Experimental results

Measurements on SrBi2Ta2O9 (film, at 3 V bias, lowered by image field, with Pt) yield a Schottky barrier for electrons of 0.9 eV.
Measurements on Si ((111) face, laterally homogeneous, image-force corrected, with MoSi2) yield a Schottky barrier for electrons of 0.68 eV.
Measurements on Si ((111) face, n-type, vacuum-cleaved surface, with Au) yield a Schottky barrier for electrons of 0.82 eV.
Measurements on GaAs ((100) face, zero-bias barrier, ideality factor 1.09, sulphur-passivated GaAs surface, with Ag, 298 K) yield a Schottky barrier for electrons of 0.59 eV.
By experiment, one obtains for AgInSe2 (ideality factor 1.95, with Ni) a Schottky barrier for electrons of 0.55 eV.
By experiment, one obtains for GaAs (n-type, with Pd) a Schottky barrier for electrons of 0.85 eV.
By experiment, one obtains for GaAs ((110) face, n-type, clean surface, with Mn) a Schottky barrier for electrons of 0.72 eV.
Measurements on ZnO (film, apparent barrier, ideality factor 2.9, inhomogeneous contact, ZnO film on Si, with Au, 298 K) yield a Schottky barrier for electrons of 0.6 eV.
Measurements on Si (typical value, clean interface, zero field, with Ag, 300 K) yield a Schottky barrier for electrons of 0.78 eV.
Measurements on GaAs (e-beam contact, as-deposited, heavily doped n-type, with Ta, 298 K) yield a Schottky barrier for electrons of 1.1 eV.
By experiment, one obtains for ZnO (film, effective barrier, ideality factor 1.46, laterally inhomogeneous contact, with Pd, 298 K) a Schottky barrier for electrons of 0.76 eV.
By experiment, one obtains for SrTiO3 ((001) face, Nb-doped substrate, epitaxial 7-11 unit cell film, engineered interface with 1 unit cell SrMnO3 inserted, with La0.67Sr0.33MnO3) a Schottky barrier for electrons of 1.06 eV.
Measurements on InP (n-type, metal deposited at 77 K substrate temperature, MIS-like interface, with Pd) yield a Schottky barrier for electrons of 0.96 eV.
Measurements on In0.52(Al0.75Ga0.25)0.48As (film, with Al) yield a Schottky barrier for electrons of 0.51 eV.
By experiment, one obtains for GaAs ((110) face, n-type, cleaved in situ, with Al) a Schottky barrier for electrons of 0.85 eV.
By experiment, one obtains for Si (n-type, with Cr) a Schottky barrier for electrons of 0.58 eV.
By experiment, one obtains for SiC (6H, n-type, as-deposited contact, with Ni) a Schottky barrier for electrons of 1.25 eV.
By experiment, one obtains for GaN (n-type, with Pd) a Schottky barrier for electrons of 0.94 eV.
Measurements on CdSe (n-type, with Cu, 300 K) yield a Schottky barrier for electrons of 0.33 eV.
Measurements on ZnO (film, with Ru) yield a Schottky barrier for electrons of 0.76 eV.
By experiment, one obtains for Si ((111) face, n-type, epitaxial silicide, interface contaminated with submonolayer carbon, approximate, lowered from clean value, with NiSi2) a Schottky barrier for electrons of 0.66 eV.
Measurements on Si (n-type Si, type B interface, with NiSi2) yield a Schottky barrier for electrons of 0.78 eV.
Measurements on Si ((111) face, effective zero-bias barrier, (7x7) reconstructed interface, ideality factor 1.05, with Ag, 298 K) yield a Schottky barrier for electrons of 0.69 eV.
By experiment, one obtains for ZnSe (vacuum-cleaved surface, with Cu, 298 K) a Schottky barrier for electrons of 1.1 eV.